Experimental results

By experiment, one obtains for Be (291 K) a heat capacity of 15 J/(mol K). Measurements on AlN (ceramic, sintered substrate) yield a heat capacity of 28 J/(mol K). Measurements on LiF (Fm-3m) yield a heat capacity of 42 J/(mol K). By experiment, one obtains for In (body-centred tetragonal, 293 K) a heat capacity of 27 J/(mol K). By experiment, one obtains for ZrN (Fm-3m, NaCl type, 298.16 K) a heat capacity of 40 J/(mol K). Measurements on FeF2 (295.91 K) yield a heat capacity of 68 J/(mol K). By experiment, one obtains for KCN (Fm-3m, cubic, 298.15 K) a heat capacity of 66 J/(mol K). By experiment, one obtains for Er2(SO4)3(H2O)8 (C2/c, monoclinic, 298.15 K) a heat capacity of 577 J/(mol K). Measurements on K2B6O10 (298.15 K) yield a heat capacity of 262 J/(mol K). By experiment, one obtains for Ga (298 K) a heat capacity of 26 J/(mol K). By experiment, one obtains for Fe (293 K) a heat capacity of 25 J/(mol K). Measurements on Te (298 K) yield a heat capacity of 26 J/(mol K). By experiment, one obtains for Cr4C (Fm-3m, D8_4 (cubic chromium carbide, usually called Cr23C6), 298 K) a heat capacity of 108 J/(mol K). By experiment, one obtains for Cu2Se (298 K) a heat capacity of 89 J/(mol K). Measurements on HBO2 (298 K) yield a heat capacity of 54 J/(mol K). Measurements on PbF2 (cubic, 282 K) yield a heat capacity of 74 J/(mol K). Measurements on W yield a heat capacity of 26 J/(mol K). Measurements on CeO2 (Fm-3m, C1 type, fluorite, 298 K) yield a heat capacity of 62 J/(mol K). By experiment, one obtains for Al a heat capacity of 25 J/(mol K). Measurements on FeTiO3 (R-3, ilmenite, 298 K) yield a heat capacity of 99 J/(mol K). By experiment, one obtains for Mn (298 K) a heat capacity of 26 J/(mol K). Measurements on PbBr2 (298 K) yield a heat capacity of 80 J/(mol K). Measurements on K2U4O13 (298.15 K) yield a heat capacity of 425 J/(mol K). By experiment, one obtains for Nb (listed as c_v, 293 K) a heat capacity of 25 J/(mol K). By experiment, one obtains for U (α, 298 K) a heat capacity of 28 J/(mol K). By experiment, one obtains for HgS a heat capacity of 50 J/(mol K). Measurements on As (mean over 0 to 100 C, 273 to 373 K) yield a heat capacity of 26 J/(mol K). By experiment, one obtains for K2SO4 (α, 298.15 K) a heat capacity of 130 J/(mol K). By experiment, one obtains for As2O5 a heat capacity of 116 J/(mol K). By experiment, one obtains for W (298 K) a heat capacity of 24 J/(mol K). By experiment, one obtains for Be (293 K) a heat capacity of 16 J/(mol K). By experiment, one obtains for CeBr3 (P63/m, 298.15 K) a heat capacity of 101 J/(mol K).